Values from experiment

By experiment, one obtains for SrI2(H2O)6 (298 K) a heat capacity of 355.1 J/(mol K).
Measurements on Ag (mean over range, 273 to 373 K) yield a heat capacity of 25.9 J/(mol K).
By experiment, one obtains for LiF (283 K) a heat capacity of 40.4 J/(mol K).
By experiment, one obtains for NaCl (293 K) a heat capacity of 50.6 J/(mol K).
By experiment, one obtains for Te (mean over 0-100 °C, 273 to 373 K) a heat capacity of 25.5 J/(mol K).
Measurements on Cr (273 K) yield a heat capacity of 22.6 J/(mol K).
By experiment, one obtains for SiC (F-43m, polycrystal, 3C, CVD, commercial PureSiC grade, 298 K) a heat capacity of 26.6 J/(mol K).
By experiment, one obtains for Tb2O3 (298 K) a heat capacity of 115.9 J/(mol K).